Values from experiment

compound, source, Pockels coefficient [pm/V]
"Bi12TiO20 (I23, at 633 nm, sillenite, r41)", experimental, 5.3
"NaNO2 (at 546 nm, r42)", experimental, -3
"NH4H2PO4 (r41, sign not determined)", experimental, 24.5
GaAs (effective coefficient), experimental, 1.43
"ZnTe (at 3410 nm, cubic, point group -43m, r41)", experimental, 4.2
"Ba2NaNb5O15 (point group mm2, r51, clamped)", experimental, 95
"LiNbO3 (r33, approximate value)", experimental, 30
"ZnO (P63mc, at 630 nm, wurtzite, r33, clamped, opposite sign to r13)", experimental, 2.6
"BaB2O4 (at 1060 nm, r11, low frequency)", experimental, 2.7
"KH2PO4 (r63, low frequency (unclamped))", experimental, -10.5
"Sr0.25Ba0.75Nb2O6 (at 633 nm, rc, at 15 MHz)", experimental, 45
"GaAs (F-43m, at 1500 nm, zincblende, r41, clamped, from unclamped value and measured elastooptic p44, high-resistivity Cr-doped)", experimental, -1.53
CdTe (r41), experimental, 4.5
"ZnO (P63mc, at 630 nm, wurtzite, r33, clamped, magnitude; sign opposite to r13)", experimental, 2.6
"ZnSe (at 633 nm, cubic, r41, clamped (high frequency))", experimental, 2
"KNbO3 (at 633 nm, orthorhombic mm2, r51, clamped)", experimental, 23
"BaTiO3 (at 546 nm, effective rc, unclamped)", experimental, 108
"Ba4.23Na1.77Nb9.77Ti0.23O30 (effective r_c, from half-wave voltage, 298 K)", experimental, 35.7
"GaAs (F-43m, at 1150 nm, zincblende, r41)", experimental, 1.43
"LiIO3 (at 633 nm, r51)", experimental, 3.3
GaP (r41), experimental, -1.1
"LiNbO3 (at 632.8 nm, 3m, r33, unclamped, congruent Li/Nb=0.972)", experimental, 31.4
"Pb0.92La0.08(Zr0.4Ti0.6)0.98O3 (ceramic, effective linear coefficient r_c, PLZT 8/40/60)", experimental, 100
"KH2PO4 (at 656 nm, -42m, r63, unclamped)", experimental, -10.5